## NiS (298 K)
Experimental results
standard entropy: 52.97 J/(mol K)

## CaO (lime)
Experimental results
standard entropy: 38.2 J/(mol K)